Values from experiment

Fe (heat of atomization at 25 C, 298 K) was studied experimentally, and its cohesive energy equals 100 kcal/mol.
As measured, Mg (atomisation enthalpy at 298 K, 298 K) is found to have a cohesive energy of 36 kcal/mol.
As measured, Ca (sublimation energy, 0 K) is found to have a cohesive energy of 42 kcal/mol.
As measured, Sn (heat of sublimation at melting point) is found to have a cohesive energy of 72 kcal/mol.